compound	Young's modulus (experimental) [GPa]
Cu (Fm-3m, fcc, Hill average from measured single-crystal constants, 298 K)	128
UO2 (Fm-3m, fluorite, sample density 10.37 g/cm3, 298 K)	193
Cu (minimum over crystal directions)	69
W (along [100])	392
TiB2	550
VC (face-centred cubic)	430
Al0.965Li0.035 (polycrystal, solid solution with short-range order, quenched from 811 K and aged at 473 K)	73
Pd0.603Ag0.397 (polycrystal, annealed, nominal 40 wt% Ag)	154
SiO2 (amorphous, film, TEOS-deposited, before annealing, approximate)	56
BN (polycrystal, cubic, sintered)	900